As measured, Sb (293 K) is found to have a linear thermal expansion coefficient of 9.76 10⁻⁶/K.
As measured, Ag (polycrystal, 82 to 289 K) is found to have a linear thermal expansion coefficient of 17 10⁻⁶/K.